Values from experiment

Cd2Ni2F6S (cubic) by measurement -> unit cell a = 10.52 Å